Values from experiment

Experiment gives Nb2C (γ, hcp) a unit cell of c = 4.959 Å.
Experiments find that LiMnF4 (monoclinic, 298 K) has a unit cell of a = 5.414 Å, b = 4.629 Å, c = 5.694 Å.